Measured properties

SiC (1273 K) by measurement -> thermal conductivity 19.9 W/(m K)
PbS (lattice part, natural undoped sample, 400 K) by measurement -> thermal conductivity 1.88 W/(m K)
Ag3.8Mo9Se11 (lattice part, 800 K) by measurement -> thermal conductivity 0.4 W/(m K)
H2 (solid, solid para-H2 with 0.5% ortho, 10 K) by measurement -> thermal conductivity 3 W/(m K)
Al (polycrystal, spark plasma sintered, 99.3% dense, 298 K) by measurement -> thermal conductivity 219 W/(m K)
C (Fd-3m, diamond, 100 K) by measurement -> thermal conductivity 5450 W/(m K)
Yb3Ga5O12 (Ia-3d, garnet, 300 K) by measurement -> thermal conductivity 6.5 W/(m K)
Ni0.3Zn0.7Fe2O4 (ferrite, 100 K) by measurement -> thermal conductivity 2.7 W/(m K)
Si (resistivity 10 ohm m) by measurement -> thermal conductivity 145 W/(m K)
SnO2 (ceramic, dense, fine-grained, typical value, 1273 K) by measurement -> thermal conductivity 6 W/(m K)
Al2O3 (ceramic, 99.8% Al2O3, bulk density 3.96 g/cm3) by measurement -> thermal conductivity 30 W/(m K)
Al2O3 (ruby, Cr-doped (ruby)) by measurement -> thermal conductivity 32 W/(m K)
Pd (fcc, 300 K) by measurement -> thermal conductivity 71.8 W/(m K)
Be (373 K) by measurement -> thermal conductivity 152 W/(m K)
Cr2AlC (lattice part, 298 K) by measurement -> thermal conductivity 14 W/(m K)
BeO (1273 K) by measurement -> thermal conductivity 20.5 W/(m K)
Ni (polycrystal, annealed, commercial purity, 298 K) by measurement -> thermal conductivity 60.6 W/(m K)
Bi (in the basal plane, 400 K) by measurement -> thermal conductivity 8.2 W/(m K)
TiN (face-centred cubic, 298 K) by measurement -> thermal conductivity 38 W/(m K)
W (bcc, 298 K) by measurement -> thermal conductivity 174 W/(m K)
Li (400 K) by measurement -> thermal conductivity 72 W/(m K)
SiO2 (quartz, along c, 800 K) by measurement -> thermal conductivity 4.15 W/(m K)
TiC (373 K) by measurement -> thermal conductivity 33 W/(m K)
Zn (673 K) by measurement -> thermal conductivity 94.2 W/(m K)
Bi2Te3 (R-3m, lattice part, approximate, in the basal plane) by measurement -> thermal conductivity 1.5 W/(m K)
SiC (773 K) by measurement -> thermal conductivity 65.1 W/(m K)
KCl (sylvite, 298 K) by measurement -> thermal conductivity 6.4 W/(m K)
CrSi2 (lattice part, 300 K) by measurement -> thermal conductivity 6.8 W/(m K)
La (hexagonal) by measurement -> thermal conductivity 10.9 W/(m K)
Cu0.581Ni0.419 (293 K) by measurement -> thermal conductivity 22.2 W/(m K)
SiO2 (amorphous, F-doped, low OH, 273 to 573 K) by measurement -> thermal conductivity 1.37 W/(m K)
Cr (77 K) by measurement -> thermal conductivity 192 W/(m K)